According to lab measurements, Ga (standard enthalpy of atomization at 25 C, most stable form, 298 K) has a cohesive energy of 276 kJ/mol.